InAs was studied experimentally, and its spin-orbit splitting of the valence band equals 0.37 eV.
As measured, RbCl is found to have a spin-orbit splitting of the valence band of 0.13 eV.
As measured, CsCl is found to have a spin-orbit splitting of the valence band of 0.17 eV.
HgTe was studied experimentally, and its spin-orbit splitting of the valence band equals 1.05 eV.
CdSnAs2 (300 K) was studied experimentally, and its spin-orbit splitting of the valence band equals 0.48 eV.
CdS was studied experimentally, and its spin-orbit splitting of the valence band equals 0.062 eV.
As measured, GaSb (F-43m, zinc blende) is found to have a spin-orbit splitting of the valence band of 0.752 eV.
As measured, Sn (α) is found to have a spin-orbit splitting of the valence band of 0.8 eV.
As measured, CuGaTe2 (I-42d, chalcopyrite, from measured transition energies via quasicubic model, 300 K) is found to have a spin-orbit splitting of the valence band of 0.59 eV.
InAs was studied experimentally, and its spin-orbit splitting of the valence band equals 0.45 eV.
Xe (fcc, from splitting of the exciton doublet) was studied experimentally, and its spin-orbit splitting of the valence band equals 1.32 eV.
Si (10 K) was studied experimentally, and its spin-orbit splitting of the valence band equals 0.045 eV.